Reported measurements

As measured, BN (hexagonal, CVD, 1120 K) is found to have a thermal conductivity of 0.7 W/(cm K).

As measured, MgO (periclase, 373 K) is found to have a thermal conductivity of 0.36 W/(cm K).

Bi2(SnO3)3 (specimen density 7.60 g/cm3, 339.3 K) was studied experimentally, and its thermal conductivity equals 0.0278 W/(cm K).

InP (F-43m, zincblende, n-type, 7e15 to 2e17 cm-3 at 300 K, macrocrystalline, 800 K) was studied experimentally, and its thermal conductivity equals 0.17 W/(cm K).

Si (high purity, 1000 K) was studied experimentally, and its thermal conductivity equals 0.31 W/(cm K).

ZnS (F-43m, sphalerite, 298 K) was studied experimentally, and its thermal conductivity equals 0.256 W/(cm K).

Al (Fm-3m, fcc, 99.97% purity, 273 to 373 K) was studied experimentally, and its thermal conductivity equals 2.177 W/(cm K).

As measured, Mn1.41Fe1.59O4 (zero applied field; composition from metal analysis, along [-410], 4.15 K) is found to have a thermal conductivity of 0.00128 W/(cm K).

As measured, ThO2 (Fm-3m, fluorite, 230 K) is found to have a thermal conductivity of 0.2 W/(cm K).

Pu (298 K) was studied experimentally, and its thermal conductivity equals 0.07 W/(cm K).

As measured, ZnSnAs2 (I-42d, chalcopyrite, ordered phase, p-type) is found to have a thermal conductivity of 0.115 W/(cm K).

As measured, Ta (900 K) is found to have a thermal conductivity of 0.598 W/(cm K).